Measured properties

composition & method & bond length [Å] \\
\hline
Ni (fcc, for Ni-Ni) & experiment & 2.4916 \\
AlMn2B2 (Cmmm, AlMn2B2 type, for Al-B) & experiment & 2.3 \\
CaFe12(OH)12(H2O)4(PO4)8 (C2/c, dufrenite, shortest, Ca-O(12), for Ca-O) & experiment & 2.32 \\
CaTe (for Ca-Te) & experiment & 3.179 \\